Values from experiment

Experiment gives W (273 K) a thermal conductivity of 177 W/(m K).